{"formula": "In0.51Ga0.49P (approximate)", "source": "measured", "band gap [eV]": 1.8}
{"formula": "OsSi2 (approximate, from intrinsic conduction, high-temperature resistivity)", "source": "measured", "band gap [eV]": 1.4}
{"formula": "AgCl (Fm-3m, NaCl structure, indirect, at low temperature)", "source": "measured", "band gap [eV]": 3.2}
{"formula": "In2O3 (varies somewhat with preparation of electrode material)", "source": "measured", "band gap [eV]": 2.8}
{"formula": "GaN0.01As0.99 (film, ion-beam-synthesized layer, N content approximate, photoreflectance)", "source": "measured", "band gap [eV]": 1.2}
{"formula": "TiO2 (C2/m, TiO2(B))", "source": "measured", "band gap [eV]": 3.4}
{"formula": "AgI (direct, 298 K)", "source": "measured", "band gap [eV]": 2.9}
{"formula": "ZnO (hexagonal, direct, 300 K)", "source": "measured", "band gap [eV]": 3.2}